When Fe2B is measured, the unit cell is a = 5.109 Å, c = 4.249 Å.
Researchers measured Si(NH4)2P4O13 (triclinic) and found that its unit cell is a = 15.14 Å, b = 7.684 Å, c = 4.861 Å.